compound & method & bond length [Å] \\
\hline
C (graphite, within the layer, for C-C) & experiment & 1.415 \\
CaPo (Fm-3m, NaCl type (B1), for Ca-Po) & experiment & 3.257 \\
Pr (for Pr-Pr) & experiment & 3.633 \\
MgSiO3 (powder, perovskite type, average over coordination polyhedron, for Mg-O) & experiment & 2.2 \\
In2NiS4 (Fd-3m, spinel, for Ni-S) & experiment & 2.44 \\
TiO2 (P42/mnm, rutile, mean Ti-O distance, for Ti-O) & experiment & 1.97 \\
NaIn(WO4)2 (P2/c, shortest of three In-O distances, for In-O) & experiment & 2.11 \\
TiS2 (CdX2 type, for Ti-S) & experiment & 2.428 \\
CdCl2 (for Cd-Cl) & experiment & 2.65 \\
RhBe6.6 (P-6m2, hexagonal, related to CaZn5 type, for Be-Be) & experiment & 2.039 \\
KCl (cation-anion spacing, half the cubic cell edge, for K-Cl) & experiment & 3.14 \\
VO(PO4) (α_II, short vanadyl V=O bond along the octahedron axis, for V-O) & experiment & 1.58 \\
Pr(BrO3)3(H2O)9 (P63/mmc, prismatic water oxygen, for Pr-O) & experiment & 2.49 \\
As2O5 (tetrahedral AsO4 units, for As-O) & experiment & 1.68 \\
Co2Si2O6 (Pbca, orthopyroxene, mean of 6, M2 site, for Co-O) & experiment & 2.182 \\
YBa2Cu4O8 (Cmmm, Y-124, Ba-O3 bond, two equal, for Ba-O) & experiment & 2.939 \\
CaTe (Fm-3m, NaCl type (B1), for Ca-Te) & experiment & 3.174 \\
Ca(H2PO2)2 (C2/c, shorter of two P-O distances, for P-O) & experiment & 1.49 \\
NdFTe (for Nd-F) & experiment & 2.7 \\
MoO2 (distorted rutile, short metal-metal bonded pair, for Mo-Mo) & experiment & 2.51 \\
FePS3 (one of three inequivalent bond pairs in MS6 octahedron, for Fe-S) & experiment & 2.546 \\
LiDy(PO3)4 (C2/c, shortest Li-O in LiO4 tetrahedron, for Li-O, 298 K) & experiment & 1.965 \\
KTeF5 (Pbcm, axial F3 site, shortest Te-F, for Te-F) & experiment & 1.862 \\
SiO2 (quartz, mean of six structure refinements, for Si-O) & experiment & 1.61 \\